[experimental] Sb2Te3 (lattice part, along a, 300 K): thermal conductivity = 1.6 W/(m K)
[experimental] SiO2 (amorphous, fused silica, 100 K): thermal conductivity = 0.69 W/(m K)
[experimental] Pb (373 K): thermal conductivity = 34 W/(m K)
[experimental] Ag (373 K): thermal conductivity = 421 W/(m K)
[experimental] CoSbS (polycrystal, total, nanostructured, 300 K): thermal conductivity = 7.9 W/(m K)
[experimental] SiO2 (quartz, along c, 298 K): thermal conductivity = 9.2 W/(m K)
[experimental] Fe2SiO4 (fayalite, 293 K): thermal conductivity = 3.2 W/(m K)
[experimental] C (Fd-3m, diamond, isotopically pure): thermal conductivity = 3500 W/(m K)
[experimental] MgAl2O4 (ceramic, spinel, 298 K): thermal conductivity = 19 W/(m K)
[experimental] SiC (film): thermal conductivity = 68 W/(m K)
[experimental] Pt (1500 K): thermal conductivity = 90 W/(m K)
[experimental] CoSi (along [210], 700 K): thermal conductivity = 12 W/(m K)
[experimental] Cu (film, electrodeposited, 350 K): thermal conductivity = 370 W/(m K)
[experimental] Si (373 K): thermal conductivity = 99 W/(m K)
[experimental] Pd (1000 K): thermal conductivity = 94 W/(m K)
[experimental] Al2O3 (ceramic, purity 99.7-99.9%, density 3.89-3.96 g/cm3, 298 K): thermal conductivity = 30 W/(m K)
[experimental] Si (film, n+ doped polysilicon, CMOS layer, 300 K): thermal conductivity = 24 W/(m K)
[experimental] PbS (7.6e+19 carriers per cm³, total, n-type, 1% Sb-doped, 298 K): thermal conductivity = 4.1 W/(m K)
[experimental] Mg2.16(Si0.3Sn0.7)0.98Sb0.02 (lattice part, Sb-doped n-type, nominal composition with excess Mg, 298 K): thermal conductivity = 2.3 W/(m K)
[experimental] Be (833 K): thermal conductivity = 94 W/(m K)
[experimental] Nd2S3 (β, approximate, 300 K): thermal conductivity = 1.3 W/(m K)
[experimental] Al (polycrystal, 99% pure, annealed, 293 K): thermal conductivity = 222 W/(m K)
[experimental] Cu (99.999% purity, 273 K): thermal conductivity = 391 W/(m K)
[experimental] W (500 K): thermal conductivity = 146 W/(m K)
[experimental] La (P63/mmc, α-La type, 298 K): thermal conductivity = 13 W/(m K)
[experimental] KF (Fm-3m, rocksalt, 235 K): thermal conductivity = 8.3 W/(m K)
[experimental] BN (cubic (c-BN), isotopically enriched 11B, 298 K): thermal conductivity = 1650 W/(m K)
[experimental] MgAl2O4 (ceramic, spinel, 1273 K): thermal conductivity = 5.9 W/(m K)
[experimental] Pb (fcc, 293 K): thermal conductivity = 35 W/(m K)
[experimental] Ti (873 K): thermal conductivity = 20 W/(m K)
[experimental] AgBr (face centered cubic): thermal conductivity = 1.2 W/(m K)
[experimental] Ti: thermal conductivity = 22 W/(m K)